Laboratory data

[measured] DyInAu (P-62m, powder, Fe2P type): unit cell = c = 3.9 Å
[measured] LiFePO4F (triclinic): unit cell = c = 7.26 Å
[measured] HgIn2Te4 (structure assignment uncertain, 298 K): unit cell = a = 6.19 Å, c = 12.37 Å
[measured] CaMnO3 (orthorhombic perovskite type): unit cell = b = 7.45 Å
[measured] Ti (hcp): unit cell = a = 2.95 Å, c = 4.67 Å
[measured] Mo2N (fcc metal lattice, 298 K): unit cell = a = 4.16 Å
[measured] Cd0.0489Sn0.9511 (P6/mmm, β, simple hexagonal, 449 K): unit cell = a = 3.23 Å, c = 3 Å
[measured] Li2TiO3: unit cell = a = 5.07 Å, b = 8.8 Å, c = 9.76 Å
[measured] Sm2(SO3)3(H2O)3 (triclinic): unit cell = a = 9.53 Å, b = 8.8 Å, c = 6.65 Å
[measured] AgGaGe4Se10 (orthorhombic): unit cell = c = 7.21 Å
[measured] CaRb2(PO3)4 (P21/n setting): unit cell = a = 11.44 Å, b = 13.35 Å, c = 7.91 Å
[measured] Zn (P63/mmc, hcp): unit cell = a = 2.66 Å, c = 4.95 Å
[measured] YbMnO3 (GdFeO3 type, Pbnm setting): unit cell = a = 5.22 Å, b = 5.8 Å, c = 7.3 Å
[measured] NaHC2 (tetragonal, face-centred cell): unit cell = a = 5.41 Å
[measured] HoP5O14 (monoclinic II): unit cell = a = 12.92 Å, b = 12.8 Å
[measured] Ce2SnSe4 (orthorhombic): unit cell = a = 11.8 Å, b = 14.05 Å, c = 4.12 Å
[measured] TaO2 (tetragonal): unit cell = a = 4.71 Å, c = 3.06 Å
[measured] Tm2Cu2O5 (powder): unit cell = a = 10.74 Å, b = 12.37 Å, c = 3.46 Å
[measured] YbCr2S4 (hexagonal): unit cell = c = 3.39 Å
[measured] Li2Si (mC12): unit cell = a = 7.7 Å, b = 4.41 Å, c = 6.56 Å
[measured] (NH4)2SrFe(NO2)6 (J2_1 or related structure): unit cell = a = 10.34 Å
[measured] Re0.83Ti0.17 (I-43m, A12): unit cell = a = 9.6 Å
[measured] LaCu2Sn2 (P4/nmm, CaBe2Ge2 type): unit cell = a = 4.49 Å, c = 10.52 Å
[measured] NaWO3 (cP5): unit cell = a = 3.86 Å